Experimental results

BaZn1.5Fe16.5O27 (W-type hexagonal ferrite, 293 K) | experimental | saturation magnetisation 0.478 T
BaZnMnFe16O27 (P63/mmc, polycrystal, W, crystal-oriented sample, 293 K) | experimental | saturation magnetisation 0.465 T
Fe2O3 (hematite (α), synthetic, weak moment from spin canting, 297 K) | experimental | saturation magnetisation 0.00264 T
Ni0.444Fe0.311Co0.245 (45Ni-30Fe-25Co by weight) | experimental | saturation magnetisation 1.55 T
Y3Fe5O12 (Ia-3d, garnet, 293 K) | experimental | saturation magnetisation 0.168 T
Fe2O3 (maghemite (γ), inverse spinel) | experimental | saturation magnetisation 0.522 T
Fe (saturation induction Bs, pure iron) | experimental | saturation magnetisation 2.16 T
CoFeNiAl0.2Si0.2 | experimental | saturation magnetisation 1.15 T
MnBi (low temperature phase, approximate, converted from 81 emu/g using 8.9 g/cm3, 300 K) | experimental | saturation magnetisation 0.9 T
Fe3O4 (0 K) | experimental | saturation magnetisation 0.641 T
Fe0.53Ge0.47 (amorphous, film, extrapolated to 0 K, 0 K) | experimental | saturation magnetisation 0.628 T
Fe3O4 (magnetite, 298 K) | experimental | saturation magnetisation 0.615 T
Ni0.973Co0.027Mn0.02Fe1.9O4 (polycrystal, corrected to X-ray density, 298 K) | experimental | saturation magnetisation 0.332 T
Fe0.513Co0.487 (50 wt% Co, 298 K) | experimental | saturation magnetisation 2.4 T
Fe (298 K) | experimental | saturation magnetisation 2.185 T
Fe (bcc, 298 K) | experimental | saturation magnetisation 2.15 T
Sm0.85Tm2.15Fe5O12 (film, garnet, 298 K) | experimental | saturation magnetisation 0.1378 T
Fe | experimental | saturation magnetisation 2.21 T
CrTe (298 K) | experimental | saturation magnetisation 0.344 T
CuFe2O4 (spinel, after slow cooling) | experimental | saturation magnetisation 0.17 T
Mn2Sb (293 K) | experimental | saturation magnetisation 0.29 T
La2Co14B (298 K) | experimental | saturation magnetisation 1 T
Mg0.4Cr0.35Fe0.85O2.2 (nominal composition 40MgO-17.5Cr2O3-42.5Fe2O3 mol%) | experimental | saturation magnetisation 0.0924 T
Y3Ga0.6In0.48Fe3.92O12 (garnet, 293 K) | experimental | saturation magnetisation 0.095 T